Measured properties

As measured, HPO3 (relative to white phosphorus) is found to have a formation enthalpy of -228.2 kcal/mol.
As measured, YbCl2 (298 K) is found to have a formation enthalpy of -181.8 kcal/mol.
As measured, NiSO4(H2O)6 (blue, 298 K) is found to have a formation enthalpy of -642.5 kcal/mol.
FeF2 (298 K) was studied experimentally, and its formation enthalpy equals -168.7 kcal/mol.
As measured, SeO2 (from amorphous selenium) is found to have a formation enthalpy of -57.08 kcal/mol.
As measured, V2O3 (298 K) is found to have a formation enthalpy of -296 kcal/mol.
Al2SiO5 (298 K) was studied experimentally, and its formation enthalpy equals -619.5 kcal/mol.
As measured, UO3 (hexagonal) is found to have a formation enthalpy of -291.6 kcal/mol.
As measured, Ba(CN)2(H2O)2 (298 K) is found to have a formation enthalpy of -191.1 kcal/mol.
Ca(H2PO4)2 was studied experimentally, and its formation enthalpy equals -744 kcal/mol.
NH4CNO (298 K) was studied experimentally, and its formation enthalpy equals -72.75 kcal/mol.
Zn(N3)2 (298.15 K) was studied experimentally, and its formation enthalpy equals 52 kcal/mol.
K4Fe(CN)6(H2O)3 was studied experimentally, and its formation enthalpy equals -340.3 kcal/mol.
As measured, NbO2 (deformed rutile, third-law analysis of data at 1177-1361 K, 298.15 K) is found to have a formation enthalpy of -188.9 kcal/mol.
AgOCN (cyanate, 298 K) was studied experimentally, and its formation enthalpy equals -22.8 kcal/mol.
Ni2SiO4 (298 K) was studied experimentally, and its formation enthalpy equals -334.35 kcal/mol.